Cu (annealed) by measurement -> Young's modulus 130 GPa
Al (Fm-3m, polycrystal, A1 (fcc)) by measurement -> Young's modulus 70 GPa
MgO (ceramic, typical value) by measurement -> Young's modulus 270 GPa
Sn (I41/amd, β (white)) by measurement -> Young's modulus 53 GPa
Sb (rhombohedral, 293 K) by measurement -> Young's modulus 56 GPa
Ag by measurement -> Young's modulus 82.5 GPa
Be2C (1493 K) by measurement -> Young's modulus 262 GPa
Be (873 K) by measurement -> Young's modulus 200 GPa
Re (673 K) by measurement -> Young's modulus 420 GPa
MgAl2O4 (Fd-3m, ceramic, spinel, hot-pressed, theoretically dense) by measurement -> Young's modulus 258 GPa
Al2O3 by measurement -> Young's modulus 405 GPa
Zr0.9Y0.2O2.1 (cubic, dynamic modulus, along [101], 298 K) by measurement -> Young's modulus 210 GPa
Fe78Si12B10 (amorphous, 298 K) by measurement -> Young's modulus 118 GPa
Al (along [110]) by measurement -> Young's modulus 72.4 GPa
TaC by measurement -> Young's modulus 560 GPa
SiC (ceramic, commercial dense grade, nil apparent porosity, 293 K) by measurement -> Young's modulus 410 GPa
Al2O3 (fused aluminum oxide bearing material) by measurement -> Young's modulus 345 GPa
CuGaTe2 (I-42d, chalcopyrite) by measurement -> Young's modulus 60.4 GPa
SiC (ceramic, pressureless sintered, density 3.10 g/cm3) by measurement -> Young's modulus 303 GPa
Ca (348 K) by measurement -> Young's modulus 19.6 GPa
Mg (hcp) by measurement -> Young's modulus 44 GPa
PbZr0.45Ti0.55O3 (ceramic) by measurement -> Young's modulus 71 GPa
W by measurement -> Young's modulus 415.3 GPa
ZrO2 (ceramic, density 5600 kg/m3) by measurement -> Young's modulus 240 GPa
Si (along [100], 298 K) by measurement -> Young's modulus 130 GPa
CaCO3 (polycrystal, compacted powder, extrapolated to zero porosity) by measurement -> Young's modulus 88.3 GPa
Fe (Im-3m, α) by measurement -> Young's modulus 196.13 GPa
Gd by measurement -> Young's modulus 56.3 GPa
Ag (isotropic aggregate, 293 K) by measurement -> Young's modulus 82.7 GPa
Mo (fibre, 25 um diameter) by measurement -> Young's modulus 364 GPa
SiC (ceramic, sintered) by measurement -> Young's modulus 414 GPa
Co0.4849Al0.5151 (Pm-3m, B2, 998 K) by measurement -> Young's modulus 232 GPa